{"formula": "Li0.5Mg0.08Cr1.25Fe1.197O4 (ceramic, spinel, tetrahedral A site, magnetic sextet, for Fe, 77 K)", "source": "lab-measured", "quadrupole splitting [mm/s]": 0.03}
{"formula": "SnSe (for Sn, 295 K)", "source": "lab-measured", "quadrupole splitting [mm/s]": 0.74}
{"formula": "Fe3(PO4)2(OH)3(H2O)5 (ferristrunzite, Fe3+, 28% area, natural mineral, for Fe, 298 K)", "source": "lab-measured", "quadrupole splitting [mm/s]": 0.38}
{"formula": "YBa2Cu3O6.95 (polycrystal, orthorhombic-I, dilute 57Co/57Fe probe, main doublet, four-fold Cu(1) site, for Fe, 298 K)", "source": "lab-measured", "quadrupole splitting [mm/s]": 2}
{"formula": "Au2O3(H2O) (liquid helium temperature, for Au)", "source": "lab-measured", "quadrupole splitting [mm/s]": 1.69}
{"formula": "Fe3Al2(SiO4)3 (almandine, Fe2+, dodecahedral site, for Fe, 298 K)", "source": "lab-measured", "quadrupole splitting [mm/s]": 3.51}
{"formula": "TmFe4B (6i site, 3 B neighbours, for Fe, 300 K)", "source": "lab-measured", "quadrupole splitting [mm/s]": 0.2}
{"formula": "Sm2BaZnO5 (Pnma, powder, 57Fe-doped, Fe probably at Sm site, for Fe, 298 K)", "source": "lab-measured", "quadrupole splitting [mm/s]": 1.37}
{"formula": "Fe(ClO4)2(H2O)6 (deuterated, for Fe, 298 K)", "source": "lab-measured", "quadrupole splitting [mm/s]": 1.34}
{"formula": "KFe2(PO4)2(OH)(H2O)2 (leucophosphite, Fe3+, Fe(1) site, for Fe, 298 K)", "source": "lab-measured", "quadrupole splitting [mm/s]": 0.84}
{"formula": "EuFe4P12 (Im-3, filled skutterudite, for Fe, 300 K)", "source": "lab-measured", "quadrupole splitting [mm/s]": 0.5}
{"formula": "Na2Fe(CN)5(NH3)(H2O) (for Fe, 298 K)", "source": "lab-measured", "quadrupole splitting [mm/s]": 1.78}
{"formula": "MnFeF5(H2O)2 (Fe3+ site, for Fe, 293 K)", "source": "lab-measured", "quadrupole splitting [mm/s]": 0.64}
{"formula": "FeZnF5(H2O)2 (for Fe, 293 K)", "source": "lab-measured", "quadrupole splitting [mm/s]": 0.59}
{"formula": "Ca1.1Mg0.5Fe0.3Mn0.1(CO3)2 (ankerite, octahedral Fe2+, for Fe, 298 K)", "source": "lab-measured", "quadrupole splitting [mm/s]": 1.48}
{"formula": "FeS2 (marcasite, octahedral Fe2+, for Fe, 298 K)", "source": "lab-measured", "quadrupole splitting [mm/s]": 0.51}